compound & method & density [g/cm³] \\
\hline
Ag2Te (P21/c, hessite (Ag2Te III, monoclinic), 298 K) & experiment & 8.4 \\
Te (silver-white form) & experiment & 6.2 \\
FeS2 (Pnnm, marcasite) & experiment & 4.9 \\
KCr(SO4)2(H2O)12 (cubic) & experiment & 1.8 \\
K3Na(UO2)(CO3)3(H2O) (P-62c, grimselite, synthetic) & experiment & 3.3 \\
TcCl4 & experiment & 3.3 \\
MnO2 (Pnma, ramsdellite, approximate value) & experiment & 4.7 \\
Au4Al (cubic, X-ray density from lattice constant) & experiment & 16 \\
CsIBr2 (orthorhombic) & experiment & 4.2 \\
MnP4 (P-1, triclinic 2-layer (2L), 298 K) & experiment & 4.1 \\
Mg2SiO4 (forsterite, at STP) & experiment & 3.2 \\
KAlSi3O8 (microcline, given as specific gravity) & experiment & 2.5 \\
NaSbBrF3(H2O) (P21/c) & experiment & 3.6 \\
PH4I (298 K) & experiment & 2.8 \\
Tl2SeO4 (Pnma, orthorhombic) & experiment & 7 \\
Na2Te (Fm-3m, fluorite) & experiment & 2.9 \\
Pd (0 K) & experiment & 12 \\
Tl2Se (298 K) & experiment & 9.1 \\
Hg2F2 (I4/mmm) & experiment & 8.7 \\
Gd2Co17 (R-3m, Th2Zn17 type) & experiment & 8.9 \\
InPO4(H2O)2 (β, monoclinic, calculated from X-ray cell) & experiment & 3.3 \\
Cu2ZnSiS4 (orthorhombic, calculated from X-ray cell) & experiment & 4 \\
PbS (cubic, 298 K) & experiment & 7.6 \\
ZnGa2S4 & experiment & 3.8 \\